By experiment, one obtains for SnBr4 (monoclinic) a melting point of 304 K.
Measurements on CaTiSiO5 yield a melting point of 1655 K.
Measurements on Mg yield a melting point of 925 K.
Measurements on Pt yield a melting point of 2044 K.
By experiment, one obtains for Mg2SiO4 (forsterite, zero-pressure intercept of linear fit to measured melting curve) a melting point of 2171 K.
Measurements on CuTlSe2 yield a melting point of 680 K.
Measurements on MoTa yield a melting point of 3008 K.
Measurements on PbCl2 yield a melting point of 771 K.